The band gap is 1.7 eV in PbO2, against 0.2 eV in PbBi4Te7. Take the band gap of PbBr2 to be about 4.23 eV. Another example is Pb2GeSe4, with a band gap of around 1.42 eV.